{"formula": "Mn(OH)2 (P-3m1, C6 (CdI2 type))", "source": "lab-measured", "unit cell": "a = 3.32 Å"}
{"formula": "MnI2 (P-3m1, CdI2 type)", "source": "lab-measured", "unit cell": "a = 4.16 Å, c = 6.82 Å"}